Values from experiment

formula	magnetic order (measured)
CoCl2 (layered hexagonal)	antiferromagnetic
ErRh4B4 (normal-state ferromagnet below 0.92 K)	ferromagnetic
YVO3 (G-type below 77 K)	antiferromagnetic
BiFeO3 (G-type, canted, with 63 nm cycloid, bulk)	antiferromagnetic
CoS2 (at low temperature)	ferromagnetic
Pr (polycrystal, polycrystalline sample; single crystal shows no order at 4.2 K)	antiferromagnetic
ErFe2Si2 (collinear, + - - + type)	antiferromagnetic
NaPrMnWO6 (P21)	antiferromagnetic
HoMnO3 (perovskite)	antiferromagnetic
Zn0.96V0.04O (powder, observed at room temperature, 298 K)	ferromagnetic
Co0.75Fe0.25S2	ferromagnetic
FeO (fcc Fe sublattice)	antiferromagnetic
LaMnO3.07 (polycrystal, orthorhombic perovskite, cation-deficient)	ferromagnetic
Ni2.19Mn0.81Ga (martensite, 300 K)	ferromagnetic
La2NiO4 (K2NiF4 type, insulating)	antiferromagnetic
Y(Co0.85Al0.15)2 (Laves phase, weak itinerant ferromagnet)	ferromagnetic